Experiments find that Pt (average specific gravity) has a density of 21.5 g/cm³.
Experiments find that U (orthorhombic (α)) has a density of 19.07 g/cm³.